LiNbO3 (trigonal 3m) by measurement -> density 4700 kg/m³
NH4ClO4 (solid, 298 K) by measurement -> density 1960 kg/m³
MgCO3 (trigonal, 298 K) by measurement -> density 2958 kg/m³
H2O (ice) by measurement -> density 897 kg/m³
Tl2CO3 (298 K) by measurement -> density 7110 kg/m³
W (Im-3m, bcc) by measurement -> density 19320 kg/m³
ZrTe3 by measurement -> density 6970 kg/m³
Al2Se3 (wurtzite) by measurement -> density 3910 kg/m³
Zr (300 K) by measurement -> density 6570 kg/m³
(NH4)2MoO4 (monoclinic, 298 K) by measurement -> density 2276 kg/m³
Ni (100 K) by measurement -> density 8960 kg/m³
Sm (α, 293 K) by measurement -> density 7520 kg/m³